Laboratory data

Researchers measured Si (heat of sublimation at 298 K, 298 K) and found that its cohesive energy is 108.4 kcal/mol.
When Al (0 K) is measured, the cohesive energy is 76.9 kcal/mol.
Researchers measured ZnCl2 (298 K) and found that its cohesive energy is 184.8 kcal/mol.
When Cd (P63/mmc, hcp, enthalpy of atomization, 298 K) is measured, the cohesive energy is 26.75 kcal/mol.
Researchers measured Ca (heat of sublimation at 0 K, 0 K) and found that its cohesive energy is 45.5 kcal/mol.
When Th (enthalpy of atomisation at 298 K, 298 K) is measured, the cohesive energy is 136.6 kcal/mol.
Researchers measured Ta (bcc, heat of sublimation) and found that its cohesive energy is 186.5 kcal/mol.
When Ba (heat of sublimation to free atoms, 298 K) is measured, the cohesive energy is 42 kcal/mol.